As measured, Bi2S3 (film, RF-sputtered, annealed 1 h in sulfur at 200 °C, Tauc plot) is found to have an optical gap of 2.03 eV.

BaTaO2N (perovskite, diffuse reflectance) was studied experimentally, and its optical gap equals 2.0 eV.

TaON (powder, from absorption onset wavelength, diffuse reflectance) was studied experimentally, and its optical gap equals 2.5 eV.

As measured, CeRu2Al10 (c-f hybridization gap, from shoulder or peak in optical conductivity, approximate, polarized optical reflectivity, 10 K) is found to have an optical gap of 0.04 eV.

GaAs (direct absorption edge, optical absorption, 298 K) was studied experimentally, and its optical gap equals 1.42 eV.

Ge0.07Ga0.93N (film, 5.5e+19 carriers per cm³, n-type, Ge-doped, RF sputtered at 150 W, nominal target composition) was studied experimentally, and its optical gap equals 2.96 eV.

TiO2 (P42/mnm, film, rutile, nanotube array on Ti foil, Tauc plot) was studied experimentally, and its optical gap equals 3.01 eV.

As measured, Na0.99K0.01NbO3 (powder, orthorhombic, direct allowed Tauc fit, UV-visible absorption) is found to have an optical gap of 3.5 eV.

CuInSe2 (film, approximate, on ITO glass, optical transmission) was studied experimentally, and its optical gap equals 1.02 eV.

BaTiO3 (UV-vis absorption) was studied experimentally, and its optical gap equals 3.18 eV.

As measured, Si (amorphous, film, hydrogenated a-Si:H, annealed state, sample 240B) is found to have an optical gap of 1.72 eV.

SnS (film, cubic, Cu-doped, chemical bath deposited) was studied experimentally, and its optical gap equals 1.51 eV.

As measured, Cu2FeSnS4 (powder, solvothermal spheres 0.4-0.6 um, approximate value) is found to have an optical gap of 1.33 eV.

Ce2O3 (occupied 4f to conduction band, optical) was studied experimentally, and its optical gap equals 2.3 eV.

As measured, CuSCN (β, p-type, absorption edge at 345 nm, diffuse reflectance) is found to have an optical gap of 3.6 eV.

As measured, NaNbO3 (ceramic, indirect, Tauc extrapolation, diffuse reflectance, 298 K) is found to have an optical gap of 3.34 eV.